PtSb2 (approximate value, 298 K) by measurement -> hole mobility 0.05 m²/(V s)
GaSb (zincblende, 298 K) by measurement -> hole mobility 0.14 m²/(V s)
GaAs (pure, 300 K) by measurement -> hole mobility 0.04 m²/(V s)
Si (300 K) by measurement -> hole mobility 0.0425 m²/(V s)
PbSe (77 K) by measurement -> hole mobility 3 m²/(V s)
PbTe (300 K) by measurement -> hole mobility 0.08 m²/(V s)
Ge (photoexcited holes under room-temperature background radiation, Cu-doped, donors 2.5e12, acceptors 5.9e13 cm-3, Hall, 4 K) by measurement -> hole mobility 42.8 m²/(V s)
InSb (zinc blende, 298 K) by measurement -> hole mobility 0.07 m²/(V s)
Si (intrinsic, 300 K) by measurement -> hole mobility 0.038 m²/(V s)
InAs (F-43m, zincblende, 293 K) by measurement -> hole mobility 0.026 m²/(V s)
CdSnAs2 by measurement -> hole mobility 0.025 m²/(V s)
Cu2O by measurement -> hole mobility 0.01 m²/(V s)
Ge (Fd-3m, diamond, lattice mobility, 298 K) by measurement -> hole mobility 0.18 m²/(V s)
Ge (intrinsic, 300 K) by measurement -> hole mobility 0.182 m²/(V s)
Sn (intrinsic, semiconducting form of tin, 293 K) by measurement -> hole mobility 0.1 m²/(V s)
Ge (pure, 300 K) by measurement -> hole mobility 0.19 m²/(V s)